Laboratory data

composition & method & work function [eV] \\
\hline
Pd (average of reported values) & experiment & 5 \\
Ag (polycrystal) & experiment & 4 \\
Li & experiment & 2.9 \\
Ni2Si & experiment & 4.9 \\
Mg (P63/mmc, hcp (A3)) & experiment & 3.7 \\
Pt ((110) face) & experiment & 5.8 \\
Zn (film, freshly evaporated clean film, 298 K) & experiment & 4.2 \\
W (Im-3m, (321) face, bcc) & experiment & 4.5 \\
Al (approximate literature value) & experiment & 4.2 \\
TiO (film, polycrystalline) & experiment & 4.7 \\
HoB6 (apparent (Richardson) work function) & experiment & 3.4 \\
Pt & experiment & 6 \\
W (effective work function) & experiment & 4.5 \\
In & experiment & 4.1 \\
Al (Fm-3m, fcc) & experiment & 4.2 \\
Mg (approximate value) & experiment & 3.7 \\